Experimental results

In the laboratory, V (Im-3m, bcc, self-diffusion, component assigned to monovacancy mechanism, for V) shows an activation energy of diffusion of 3.2 eV.